Values from experiment

According to lab measurements, LiCsSO4 (Pcmn axis setting, 298 K) has an elastic constant C22 of 62 GPa.

According to lab measurements, SiO2 (quartz, rotated AT-cut plate axes, not standard crystal axes) has an elastic constant C22 of 130 GPa.

According to lab measurements, Fe2SiO4 (fayalite, average of four dynamical data sets, 298 K) has an elastic constant C22 of 168 GPa.

According to lab measurements, CaB2Si2O8 (danburite, 298 K) has an elastic constant C22 of 198 GPa.